Measurements on Cu (1000 K) yield a linear thermal expansion coefficient of 22 10⁻⁶/K. Measurements on LaAlO3 (hexagonal) yield a linear thermal expansion coefficient of 9 10⁻⁶/K. By experiment, one obtains for TiB2 (hexagonal) a linear thermal expansion coefficient of 8.6 10⁻⁶/K. Measurements on Zn (P63/mmc, hcp, minimum over crystal directions) yield a linear thermal expansion coefficient of 15 10⁻⁶/K. Measurements on BaPrCo1.95Sc0.05O6 (double perovskite, oxygen-deficient (O6-delta), high-temperature range, may include chemical expansion, 573 to 1273 K) yield a linear thermal expansion coefficient of 27 10⁻⁶/K. By experiment, one obtains for Co (500 K) a linear thermal expansion coefficient of 13 10⁻⁶/K. By experiment, one obtains for CdTe a linear thermal expansion coefficient of 5.3 10⁻⁶/K. Measurements on Cr (243 K) yield a linear thermal expansion coefficient of 6 10⁻⁶/K. By experiment, one obtains for Al6Si2O13 (mullite, mean value) a linear thermal expansion coefficient of 5.3 10⁻⁶/K. Measurements on Nb3B2 (1300 to 2300 K) yield a linear thermal expansion coefficient of 14 10⁻⁶/K. By experiment, one obtains for Ca12Al14O33 (cubic) a linear thermal expansion coefficient of 6.2 10⁻⁶/K. Measurements on WSi2 (tetragonal) yield a linear thermal expansion coefficient of 7.9 10⁻⁶/K. By experiment, one obtains for LaB4 (P4/mbm, UB4 type, mean from 298 K to 773-973 K, along c) a linear thermal expansion coefficient of 8.4 10⁻⁶/K. Measurements on MgAl2O4 (Fd-3m, spinel) yield a linear thermal expansion coefficient of 8.2 10⁻⁶/K. Measurements on AlN (hexagonal) yield a linear thermal expansion coefficient of 4.2 10⁻⁶/K. By experiment, one obtains for CrOBr (FeOCl type, along c, 78 to 300 K) a linear thermal expansion coefficient of 8 10⁻⁶/K. Measurements on MgHfW3O12 (orthorhombic, along a, 400 to 873 K) yield a linear thermal expansion coefficient of -5.2 10⁻⁶/K. Measurements on Al (293 to 673 K) yield a linear thermal expansion coefficient of 27 10⁻⁶/K. Measurements on Fe (polycrystal, approximate mean value, 298 to 1273 K) yield a linear thermal expansion coefficient of 12 10⁻⁶/K. Measurements on ThC (Fm-3m, rock-salt) yield a linear thermal expansion coefficient of 7.8 10⁻⁶/K. Measurements on Ho2O3 (approximate, one value for several rare-earth oxides, 933 to 1803 K) yield a linear thermal expansion coefficient of 9.4 10⁻⁶/K. Measurements on SrO yield a linear thermal expansion coefficient of 13 10⁻⁶/K. By experiment, one obtains for Th0.96Ce0.04O2 (Fm-3m, powder, fluorite, 298 to 1473 K) a linear thermal expansion coefficient of 9.8 10⁻⁶/K. Measurements on UO2 (293 to 1219 K) yield a linear thermal expansion coefficient of 11 10⁻⁶/K.